composition & method & monoclinic angle β [°] \\
\hline
InGaBr4 (monoclinic) & experiment & 106.35 \\
CsAlBP2O8(OH) (monoclinic) & experiment & 104.19 \\
Eu2GeS4 (α, monoclinic, 298 K) & experiment & 108.19 \\
Ca2UO5 (monoclinic) & experiment & 108.8 \\